Researchers measured Nb (300 K) and found that its heat capacity is 25.1 J/(mol K). Researchers measured In (mean over range, 273 to 373 K) and found that its heat capacity is 27.4 J/(mol K). When FeS2 (Pnnm, marcasite, 298 K) is measured, the heat capacity is 62.43 J/(mol K). Researchers measured K (273 K) and found that its heat capacity is 29.63 J/(mol K). When Np (α, 298 K) is measured, the heat capacity is 29.46 J/(mol K). When UO2(NO3)2(H2O)6 (298 K) is measured, the heat capacity is 466.9 J/(mol K). Researchers measured NH4Cl (solid, 298 K) and found that its heat capacity is 89.29 J/(mol K). Researchers measured Mn (P4132, β, 293 K) and found that its heat capacity is 26.5 J/(mol K). When Ir (pure, mean over range, 291 to 373 K) is measured, the heat capacity is 26 J/(mol K). Researchers measured ZrO2 (298 K) and found that its heat capacity is 56.4 J/(mol K). When Na2O (298 K) is measured, the heat capacity is 69.12 J/(mol K). Researchers measured SiO2 (low cristobalite, 298.15 K) and found that its heat capacity is 44.953 J/(mol K). Researchers measured Ba (Im-3m, bcc, 298 K) and found that its heat capacity is 28.07 J/(mol K). When NiTe1.1 (298.15 K) is measured, the heat capacity is 54.33 J/(mol K). When SiO2 (alpha-quartz, 273 K) is measured, the heat capacity is 42 J/(mol K). Researchers measured Be (polycrystal, extruded structural-grade beryllium) and found that its heat capacity is 16.76 J/(mol K).